LaMg2 is a metal, with no energy gap.

Take the energy gap of lanthanum sesquiselenide (La2Se3) to be around 2.3 eV.